Experimental results

compound, source, density [g/cm³]
"TaBr5 (powder, orthorhombic, X-ray density from lattice parameters)", measured, 5.24
"AmBr2 (P4/n, SrBr2 type)", measured, 7
"AgCl (Fm-3m, cerargyrite, NaCl type)", measured, 5.5
"B2.89Si (R-3m, B4C type)", measured, 2.44
CuS, measured, 4.671
"CaMoO4 (powellite, natural mineral, typical average)", measured, 4.34
"(NH4)Co(H2O)2Al2(PO4)3 (monoclinic, calculated from X-ray cell)", measured, 2.721
MgAl2O4 (theoretical density), measured, 3.54
P (amorphous), measured, 2.16
"CaAl2SiO6 (C2/c, CaTs pyroxene, monoclinic)", measured, 3.43
"Fe3Al (Fm-3m, D0_3)", measured, 6.72
MnWO4 (hübnerite), measured, 7.18
"CaF2 (Fm-3m, fluorite, specific gravity of mineral)", measured, 3.1
Fe4(Fe(CN)6)3 (Prussian blue), measured, 1.8
"Mg (polycrystal, extruded powder compact, 0.12% porosity, 98.5% purity)", measured, 1.738
"Na8B18Se18 (P21/c, x-ray density, 298 K)", measured, 3.288